Values from experiment

## H2O (ice, hexagonal)
Experimental results
melting point: 0 °C

## CrSi2
Experimental results
melting point: 1477 °C

## Ga2O3 (β)
Experimental results
melting point: 1800 °C

## LiCl
Experimental results
melting point: 606.8 °C

## LaCrO3
Experimental results
melting point: 2430 °C

## LaAl4 (incongruent)
Experimental results
melting point: 1222 °C

## TeCl4
Experimental results
melting point: 223 °C

## NiO (in air)
Experimental results
melting point: 1984 °C

## Sb2S3 (stibnite)
Experimental results
melting point: 548 °C

## TlV(SO4)2(H2O)12 (cubic alum, melts in its water of crystallization)
Experimental results
melting point: 48 °C

## BaThO3 (under argon)
Experimental results
melting point: 2385 °C

## Ba3Sn2Sb2Se8 (orthorhombic)
Experimental results
melting point: 697 °C

## NH4Ag(NO3)2 (incongruent)
Experimental results
melting point: 109.6 °C

## Zr (Im-3m, β, bcc)
Experimental results
melting point: 1865 °C

## K3ZrF7
Experimental results
melting point: 900 °C

## NaUF5
Experimental results
melting point: 714 °C